Measured properties

Researchers measured (BiS)1.11NbS2 (BiS (Q) sublattice of misfit layer compound) and found that its unit cell is a = 5.752 Å, b = 36.156 Å, c = 23.001 Å.